Band-gap energy
- CeRu3B2: 0 eV
- CePt5: 0 eV